Experimental results

Researchers measured GaAs (film, direct gap, high-purity n-type, photoluminescence under hydrostatic pressure, 5 K) and found that its pressure slope of the gap is 107.4 meV/GPa.

When Te (trigonal, light polarized parallel to c, at zero pressure, optical absorption edge, along c) is measured, the pressure slope of the gap is -180 meV/GPa.

When ZnS (linear coefficient) is measured, the pressure slope of the gap is 63.5 meV/GPa.

Researchers measured ZnSe (F-43m, zincblende, direct gap) and found that its pressure slope of the gap is 70 meV/GPa.

When In2S3 (spinel, indirect gap, optical absorption, 298 K) is measured, the pressure slope of the gap is 76 meV/GPa.

When CdSe is measured, the pressure slope of the gap is 50 meV/GPa.

When RbBr (Fm-3m, NaCl structure, from exciton energy shift) is measured, the pressure slope of the gap is 179 meV/GPa.

Researchers measured CuGaS2 (I-42d, A transition, 300 K) and found that its pressure slope of the gap is 34 meV/GPa.

When GaN (film, hexagonal, homoepitaxial layer, linear coefficient of parabolic fit, reflectance under pressure, 10 K) is measured, the pressure slope of the gap is 43 meV/GPa.

Researchers measured GaSb (direct, conduction minimum at Gamma) and found that its pressure slope of the gap is 150 meV/GPa.

When In0.53Ga0.47As (linear coefficient of quadratic fit, band-edge luminescence peak, photoluminescence under hydrostatic pressure, 80 K) is measured, the pressure slope of the gap is 109 meV/GPa.

Researchers measured C (Fd-3m, diamond, indirect gap, natural diamond) and found that its pressure slope of the gap is 5 meV/GPa.